Laboratory data

Al2O3 (ceramic, 0.25 wt% MgO additive) was studied experimentally, and its melting point equals 2050 °C. As measured, Sm3S4 is found to have a melting point of 1950 °C. As measured, Cr2O3 (coating material, at least 98% pure) is found to have a melting point of 2300 °C. CsClO4 was studied experimentally, and its melting point equals 577 °C.